Experimental results

formula	bond length (experimental) [Å]
AlN (P63mc, wurtzite, mean of 4 bonds, for Al-N)	1.9
PbTlCuAs2S5 (wallisite, shortest of four unequal Cu-S distances, for Cu-S)	2.2
CuP2 (mP12, CuP2 type, for Cu-Cu)	2.5
Y2Ti2O7 (Fd-3m, pyrochlore, for Ti-O)	2
MgF2 (rutile type, the four equal bonds of the octahedron, for Mg-F)	2
Ba2YCu3O7 (Pmmm, orthorhombic, Cu(1)-O(1), chain copper site, for Cu-O, 298 K)	1.8
CdSb (approximate, distorted diamond-like arrangement, for Cd-Sb)	2.8
DyCrO4 (I41/a, powder, scheelite, for Cr-O, 80 K)	1.7
CdLa (Pm-3m, CsCl type, for Cd-La)	3.4
AgI (tetrahedrally bonded form, for Ag-I)	2.8
Tl2Mo6Te6 (P63/m, Tl2Mo6Se6 type, within Mo3 triangle, for Mo-Mo)	2.6
Si2N2O (middle of three distinct Si-N bonds, for Si-N)	1.7
CoNb4P (P4/mcc, Nb4CoSi type, for Co-Co)	2.5
Pt(NH3)2Cl2 (cis, mean metal-ammonia distance, for Pt-N)	2
NH4I (NaCl type, higher-temperature form, for N-I)	3.6
Co(NH3)5(N3)3 (orthorhombic, Co to azide nitrogen, for Co-N)	1.9